formula, source, magnetic order
CoCrFeNi, measured, ferromagnetic
Tb (helimagnetic between 220 and 230 K), measured, ferromagnetic
Cr7S8 (ordered NiAs type), measured, antiferromagnetic
"NiFe (P4/mmm, CuAu type, ordered, ordered crystallites from neutron irradiation in a field)", measured, ferromagnetic
NaHoMnWO6 (P21), measured, antiferromagnetic
"NiPt (chemically disordered, quenched from 1200 C)", measured, ferromagnetic
Ni2MnGa0.65Fe0.35 (martensite), measured, ferromagnetic
"Mn (I-43m, α, commensurate)", measured, antiferromagnetic
"Fe2O3 (γ, maghemite, defective spinel)", measured, ferrimagnetic
"LiFeO2 (γ (Q_I), tetragonal, ordered)", measured, antiferromagnetic
NiFe2O4 (cubic ferrite), measured, ferrimagnetic
"NaFe3(SO4)2(OH)6 (R-3m, jarosite)", measured, antiferromagnetic